compound & method & unit cell \\
\hline
Cs2PtBr6 (Fm-3m, K2PtCl6 type) & experiment & a = 10.65 Å \\
Ag2HgSnS4 (wurtzite-stannite) & experiment & b = 7.033 Å \\